Laboratory data

compound & method & Néel temperature [K] \\
\hline
EuSe (Fm-3m, NaCl type, ferromagnetic below 2.8 K) & experiment & 4.6 \\
MnF2 (tetragonal) & experiment & 67 \\